Reported measurements

- Cd (hcp, 6 nearest neighbours, for Cd-Cd): bond length (measured) 2.97 Å
- MgZn2 (P21/m, η', distorted Ni2In type, precipitate in Al-Zn-Mg alloy, for Zn-Zn): bond length (measured) 2.63 Å
- KH (for K-H): bond length (measured) 2.86 Å
- LiFePO4 (Pnma, olivine, to O(1) site, for P-O): bond length (measured) 1.524 Å